Rb2Hg6S7
Band-gap energy: 1.55 eV

beryllium sulphide (BeS)
Band-gap energy: 5.5 eV

antimony selenide (Sb2Se3)
Band-gap energy: 1.2 eV

RuSbTe
Band-gap energy: 0.5 eV